Reported measurements

- Si (Fd-3m, A4 (diamond)): elastic constant C44 (experimental) 79 GPa
- GaP (cubic, 298 K): elastic constant C44 (experimental) 72 GPa
- Au (Fm-3m, fcc, 800 K): elastic constant C44 (experimental) 36 GPa
- Zn (295 K): elastic constant C44 (experimental) 39 GPa
- Cd (300 K): elastic constant C44 (experimental) 20 GPa
- Cu (Fm-3m, fcc): elastic constant C44 (experimental) 75 GPa
- Ir (cubic, adiabatic, 298 K): elastic constant C44 (experimental) 270 GPa
- Si (798 K): elastic constant C44 (experimental) 76 GPa
- Fe3O4 (magnetite): elastic constant C44 (experimental) 97 GPa
- BaF2 (Fm-3m, fluorite, 300 K): elastic constant C44 (experimental) 25 GPa
- CaCO3 (R-3c, calcite, 298 K): elastic constant C44 (experimental) 33 GPa
- CsCl (Pm-3m, CsCl type, 286 K): elastic constant C44 (experimental) 8.2 GPa
- RbBr: elastic constant C44 (experimental) 3.9 GPa
- YbB6 (200 K): elastic constant C44 (experimental) 41 GPa
- RbC24 (stage-2, from TA phonon dispersion slope, 295 K): elastic constant C44 (experimental) 0.44 GPa
- In (bct, 429.7 K): elastic constant C44 (experimental) 5.8 GPa
- AlN (P63mc, wurtzite): elastic constant C44 (experimental) 124 GPa
- CsGa(SO4)2(H2O)12 (alum): elastic constant C44 (experimental) 8.2 GPa
- S (α): elastic constant C44 (experimental) 8.3 GPa
- Mo (cubic, 298 K): elastic constant C44 (experimental) 110 GPa
- AuCd (bcc, ordered): elastic constant C44 (experimental) 44 GPa
- NH4Al(SO4)2(H2O)12: elastic constant C44 (experimental) 8 GPa
- Ni (adiabatic, 293 K): elastic constant C44 (experimental) 125 GPa
- Fe3Al (Fm-3m, DO3): elastic constant C44 (experimental) 132 GPa